[lab-measured] SiO2 (high-temperature solid phase): heat of fusion = 2.04 kcal/mol